## Ar (Fm-3m, fcc)
Lab-measured results
density: 1.67 g/cm³